{"formula": "Al2O3 (sapphire, peak value, 35 K)", "source": "experimental", "thermal conductivity [W/(m K)]": 6000}
{"formula": "Sn", "source": "experimental", "thermal conductivity [W/(m K)]": 60.6}
{"formula": "Zr0.5Hf0.5NiSn (F-43m, half-Heusler, MgAgAs type, 298 K)", "source": "experimental", "thermal conductivity [W/(m K)]": 4.5}
{"formula": "Mg2SiO4 (Pnma, forsterite, 1273 K)", "source": "experimental", "thermal conductivity [W/(m K)]": 2.4}
{"formula": "NbC0.808 (293 K)", "source": "experimental", "thermal conductivity [W/(m K)]": 10.2}
{"formula": "SiC (ceramic, high-thermal-conductivity insulating grade, 298 K)", "source": "experimental", "thermal conductivity [W/(m K)]": 272}
{"formula": "Re (hexagonal, 293 K)", "source": "experimental", "thermal conductivity [W/(m K)]": 48}
{"formula": "Pb0.98Na0.02Te(MgTe)0.01 (lattice part, 923 K)", "source": "experimental", "thermal conductivity [W/(m K)]": 1.05}
{"formula": "C (Fd-3m, diamond, type IIa, N-free)", "source": "experimental", "thermal conductivity [W/(m K)]": 2400}
{"formula": "CsBi4Te6 (along parallel to layers, 298 K)", "source": "experimental", "thermal conductivity [W/(m K)]": 1.5}
{"formula": "Co0.96Ir0.04Sb3 (Im-3, skutterudite, lattice part)", "source": "experimental", "thermal conductivity [W/(m K)]": 4.5}
{"formula": "Sb (grey, 273 K)", "source": "experimental", "thermal conductivity [W/(m K)]": 25.9}
{"formula": "Fe (1000 K)", "source": "experimental", "thermal conductivity [W/(m K)]": 32.3}
{"formula": "Au (173 K)", "source": "experimental", "thermal conductivity [W/(m K)]": 327}
{"formula": "Fe (1273 K)", "source": "experimental", "thermal conductivity [W/(m K)]": 30}
{"formula": "TiB2 (ceramic, typical value, 298 K)", "source": "experimental", "thermal conductivity [W/(m K)]": 60.6}
{"formula": "Cu (oxygen-free, hardened)", "source": "experimental", "thermal conductivity [W/(m K)]": 391}
{"formula": "TiO2 (P42/mnm, rutile, in the basal plane, 313 K)", "source": "experimental", "thermal conductivity [W/(m K)]": 8.8}
{"formula": "PbZn0.01Se (polycrystal, face-centred cubic, lattice part, 300 K)", "source": "experimental", "thermal conductivity [W/(m K)]": 0.96}
{"formula": "ReSi1.75 (Cm, monoclinic, approximate value, p-type, 298 K)", "source": "experimental", "thermal conductivity [W/(m K)]": 6}
{"formula": "ZnO (P63mc, wurtzite, undoped, approximate value, 1273 K)", "source": "experimental", "thermal conductivity [W/(m K)]": 5}
{"formula": "ZrO2 (ceramic, tetragonal, 1273 K)", "source": "experimental", "thermal conductivity [W/(m K)]": 2}
{"formula": "CrB2 (1300 K)", "source": "experimental", "thermal conductivity [W/(m K)]": 34}
{"formula": "Cu (residual resistivity ratio 50, 100 K)", "source": "experimental", "thermal conductivity [W/(m K)]": 443.9}
{"formula": "BeO (ceramic, corrected to zero porosity, 1473 K)", "source": "experimental", "thermal conductivity [W/(m K)]": 17.25}
{"formula": "Li (150 K)", "source": "experimental", "thermal conductivity [W/(m K)]": 95}
{"formula": "Al2O3 (hexagonal)", "source": "experimental", "thermal conductivity [W/(m K)]": 35}
{"formula": "Si (n-type, 300 K)", "source": "experimental", "thermal conductivity [W/(m K)]": 150}
{"formula": "ZrC (2473 K)", "source": "experimental", "thermal conductivity [W/(m K)]": 43.9}
{"formula": "Nb (bcc, 873 K)", "source": "experimental", "thermal conductivity [W/(m K)]": 62.8}
{"formula": "Cd (hcp, 300 K)", "source": "experimental", "thermal conductivity [W/(m K)]": 97}
{"formula": "Si3N4 (β, single grain in sintered ceramic, from measured diffusivity, along a, 298 K)", "source": "experimental", "thermal conductivity [W/(m K)]": 69}